Experimental results

compound, source, melting point [°C]
"KMg3AlSi3O10F2 (fluorophlogopite, synthetic mica)", measured, 1390
Na2SO4(H2O)10, measured, 32
Cs3ScF6, measured, 1080
Pt0.747Ir0.253 (composition converted from wt%), measured, 1840